composition, source, formation enthalpy [kJ/mol]
NbI5 (298 K), experimental, -270.3
Hg2(NO3)2(H2O)2 (monoclinic), experimental, -868
"Cu2S (α, 298 K)", experimental, -79.37
PuF6 (298 K), experimental, -1753
BiBr3 (298 K), experimental, -276
"MnO2 (amorphous, precipitated, 298.15 K)", experimental, -502.5
IrS2 (298 K), experimental, -133
Bi2Ca3, experimental, -528